ZrB2 (50 g load, 293 K) | measured | microindentation hardness 2200 kgf/mm²
Al2O3 (R-3c, ceramic, corundum) | measured | microindentation hardness 2800 kgf/mm²
CrB | measured | microindentation hardness 1450 kgf/mm²
MoB2 (P6/mmm, C32, hexagonal, 50 g load) | measured | microindentation hardness 2100 kgf/mm²
Cu4Fe5S8 (haycockite) | measured | microindentation hardness 263 kgf/mm²
ZrGe | measured | microindentation hardness 910 kgf/mm²
Si (Fd-3m, (100) face, diamond, bulk value) | measured | microindentation hardness 1228 kgf/mm²
ZrSi (Pnma, B27 orthorhombic, 100 g load) | measured | microindentation hardness 1100 kgf/mm²
NiSbS (ullmannite, natural mineral, mean value) | measured | microindentation hardness 525 kgf/mm²
Pd (film, electrodeposited from aminochloride bath, 100 g load) | measured | microindentation hardness 212 kgf/mm²
Cr7C3 (load 50 g) | measured | microindentation hardness 1336 kgf/mm²
TaC (50 g load, exact carbon content uncertain) | measured | microindentation hardness 1800 kgf/mm²
VC0.44 (hexagonal, load 50 g) | measured | microindentation hardness 1850 kgf/mm²
Cr7C3 | measured | microindentation hardness 2100 kgf/mm²
Cr7C3 | measured | microindentation hardness 2200 kgf/mm²
Ag3AsS3 (proustite, natural mineral, mean value) | measured | microindentation hardness 123 kgf/mm²